[measured] Si: electronic permittivity = 12
[measured] CuInSe2 (high frequency): electronic permittivity = 8.1
[measured] GaP0.125As0.875 (87 K): electronic permittivity = 10
[measured] CdGeAs2 (I-42d, chalcopyrite, along c): electronic permittivity = 13
[measured] CsBr: electronic permittivity = 2.9
[measured] Ba0.96La0.04SnO3 (film, heteroepitaxial on SrTiO3): electronic permittivity = 3.8
[measured] PbWO4 (in the basal plane, 293 K): electronic permittivity = 4.3
[measured] SnSe (along a, 298 K): electronic permittivity = 13
[measured] NaF (at 589 nm, at sodium D line, not extrapolated to infinite wavelength): electronic permittivity = 1.8